Reported measurements

## BN (hexagonal, pyrolytic, along c)
Measured results
linear thermal expansion coefficient: 20 10⁻⁶/K

## HfC (mean over a temperature range)
Measured results
linear thermal expansion coefficient: 6.6 10⁻⁶/K